formula, source, elastic constant C33 [GPa]
"TeO2 (tetragonal, 298 K)", experimental, 108.5
"Zn (hexagonal, 450 K)", experimental, 60.77
SiO2 (α-quartz), experimental, 100
"MgSiO3 (perovskite, 295 K)", experimental, 435